MnF2 (for Mn) | measured | ordered moment 5 μB
PbFe0.5Nb0.5O3 (R3, polycrystal, rhombohedral perovskite, for Fe, 4.2 K) | measured | ordered moment 2.55 μB
FeBr2 (CdI2 type, for Fe) | measured | ordered moment 4.4 μB
CsVBr3 (P63/mmc, CsNiCl3 type, for V) | measured | ordered moment 1.87 μB
UPt3 (for U, along b) | measured | ordered moment 0.02 μB
FePd3 (Pm-3m, Cu3Au type, atomically ordered, for Pd) | measured | ordered moment 0.42 μB
Y2Fe12.13Si1.87B (P42/mnm, 8j1 site, for Fe, 8 K) | measured | ordered moment 2.2 μB
Mn3Rh (Pm-3m, cubic, for Mn, 4.2 K) | measured | ordered moment 3.5 μB
Cr2BeO4 (Pnma, Cr II site, for Cr, 4.2 K) | measured | ordered moment 2.75 μB
ErNi4B (for Er, 1.6 K) | measured | ordered moment 8.7 μB
Fe3Pt (Pm-3m, Cu3Au type, atomically ordered, for Pt, 4.2 K) | measured | ordered moment 0.5 μB
FeAs (Pnma, MnP type, double helix magnetic order, for Fe) | measured | ordered moment 0.5 μB